Laboratory data

By experiment, one obtains for LaFe12O19 (magnetoplumbite) a Curie temperature of 422 °C.
Measurements on Y3Al0.75Fe4.25O12 (garnet) yield a Curie temperature of 170 °C.
Measurements on GdFe5 (hexagonal) yield a Curie temperature of 182 °C.
Measurements on Ni50.7Mn26.1Ga23.1 yield a Curie temperature of 100 °C.
By experiment, one obtains for MnAl (τ, L1_0, without carbon) a Curie temperature of 380 °C.
By experiment, one obtains for SrFe12O19 (M-type hexaferrite) a Curie temperature of 470 °C.
Measurements on V1.16Cr(CN)6 (mixed-valence V(II,III) Prussian blue analogue) yield a Curie temperature of 42 °C.
Measurements on Ni0.37Co0.63 yield a Curie temperature of 930.8 °C.
By experiment, one obtains for Fe3P a Curie temperature of 440 °C.
By experiment, one obtains for Li0.5Zn0.2Ti0.2Fe2.1O4 (Fd-3m, ceramic, spinel) a Curie temperature of 529 °C.
By experiment, one obtains for NiFe2O4 (spinel) a Curie temperature of 570 °C.
Measurements on Mn1.08Bi (quenched high-temperature phase (QHTP), metastable quenched phase) yield a Curie temperature of 180 °C.